Measured properties

| composition | refractive index, experimental |
|---|---|
| NaBi(MoO4)2 (at 643.8 nm, scheelite type, along c) | 2.2 |
| CaS2O6(H2O)4 (at 589 nm, along c, 298 K) | 1.5 |
| Au (Fm-3m, at 1000 nm, fcc, 293 K) | 0.24 |
| Si (approximate, visible spectrum) | 3.9 |
| HgBr2 (at 589 nm, middle principal value) | 1.9 |
| Sr10(PO4)6F2 (at 589 nm, apatite, synthetic, in the basal plane) | 1.6 |
| Al2O3 (R-3c, at 590 nm, corundum, sapphire, in the basal plane) | 1.8 |
| CaAl2Si2O8 (at 589 nm, orthorhombic, synthetic, greatest principal value) | 1.6 |